How wide is the band gap in CsZnLaTe3? It's about 2.12 eV.

CsCdInTe3 exhibits a band gap of 1.78 eV.